composition & method & Néel temperature [K] \\
\hline
Pb3Mn2MoO9 (perovskite) & experiment & 90 \\
Tb0.5Ho0.5 & experiment & 183 \\
MnO (Fm-3m, rock-salt) & experiment & 116 \\
CoCl2 (hexagonal magnetic-ion lattice) & experiment & 25 \\
Cs3C60 (fcc, ambient pressure) & experiment & 2.2 \\
DyAs & experiment & 8.5 \\
CeFe1.7Ir0.3Al10 (Cmcm, polycrystal, YbFe2Al10 type) & experiment & 3.1 \\
Dy (P63/mmc, α-cph, incommensurate) & experiment & 179 \\
FeS (P63/mmc, NiAs type) & experiment & 600 \\
HoRh2Si2 (I4/mmm, ThCr2Si2 type, c-axis moment component orders; further transitions at 27.3 K and 12.1 K) & experiment & 29.1 \\
YbBa2Cu3O7 (Yb sublattice ordering, approximate) & experiment & 0.33 \\
ZnV2O4 & experiment & 45 \\